Values from experiment

## ZnTe (cinnabar, to Cmcm distorted-NaCl structure (ZnTe-III))
Experimental results
transition pressure: 13 GPa

## S (S-II (bct), to S-III, onset)
Experimental results
transition pressure: 75 GPa

## Se (beta-Po type, to bcc)
Experimental results
transition pressure: 140 GPa

## PON (powder, α-quartz type, approximate, to phase believed analogous to quartz II)
Experimental results
transition pressure: 20 GPa